Measured properties

Experiments find that InBi0.04Sb0.96 (film, epilayer on GaAs, direct-gap absorption fit, optical absorption, 298 K) has an optical gap of 0.1 eV. Experiments find that Bi2O2(OH)(NO3) (Cmc21, powder, orthorhombic, hydrothermal, precursor pH 5.00, UV-vis diffuse reflectance) has an optical gap of 3.3 eV. Experiment gives WS2 (indirect, bulk) an optical gap of 1.4 eV. Experiments find that MoSe2 (film, indirect, electrodeposited polycrystalline, optical absorption) has an optical gap of 1.1 eV.